Reported measurements

As measured, Mo (Hall, 298 K) is found to have a hole mobility of 22.8 cm²/(V s).
As measured, Al0.3Ga0.7As is found to have a hole mobility of 100 cm²/(V s).
InSb (bulk, approximate value, 300 K) was studied experimentally, and its hole mobility equals 750 cm²/(V s).
GaN (p-type, Ca-implanted layer, after hydrogen plasma at 250 C, sheet carrier density 1.8e11 cm-2) was studied experimentally, and its hole mobility equals 18 cm²/(V s).
Si (undoped, 298 K) was studied experimentally, and its hole mobility equals 495 cm²/(V s).
PbTe (1.1e+19 carriers per cm³, p-type, 0.07 at.% Tl, Hall, 77 K) was studied experimentally, and its hole mobility equals 5800 cm²/(V s).
CdTe (953 K) was studied experimentally, and its hole mobility equals 15 cm²/(V s).
GaN (P63mc, wurtzite, maximum (intrinsic or purest) value, 300 K) was studied experimentally, and its hole mobility equals 30 cm²/(V s).
SiC (P63mc, 4H, 300 K) was studied experimentally, and its hole mobility equals 120 cm²/(V s).
As measured, ZnO (film, 5.9e+18 carriers per cm³, p-type, B-N co-doped, spray pyrolysis) is found to have a hole mobility of 12.86 cm²/(V s).
As measured, TlBr (300 K) is found to have a hole mobility of 4 cm²/(V s).
As measured, C (Fd-3m, diamond, approximate) is found to have a hole mobility of 1500 cm²/(V s).